Laboratory data

formula & method & Knoop hardness [kgf/mm²] \\
\hline
Al2O3 (R-3c, sapphire) & experiment & 1370 \\
TiC (Fm-3m, NaCl type, load 0.1 kgf) & experiment & 2470 \\
Te & experiment & 18 \\
LiF (Fm-3m, (001) face, rocksalt, along [110]) & experiment & 93 \\
V (Im-3m, (001) face, bcc, along [100]) & experiment & 103 \\
Ta2N & experiment & 1200 \\
CdTe & experiment & 44 \\
MgF2 (polycrystal, hot-pressed) & experiment & 576 \\
WC (ceramic) & experiment & 2100 \\
SiC (ceramic, 2 kg load, sintered, density 3.13 g/cm3) & experiment & 1924 \\
SiC (hexagonal α, 100 g load, along c) & experiment & 2130 \\
MoS2 (P63/mmc, (001) face, molybdenite) & experiment & 60 \\
TaB2 (P6/mmm, AlB2 type, 30 g load) & experiment & 2537 \\
WSi2 (ceramic, 100 g load, 298 K) & experiment & 1100 \\
Be2C & experiment & 3000 \\
Si3N4 (ceramic, pressureless sintered) & experiment & 1300 \\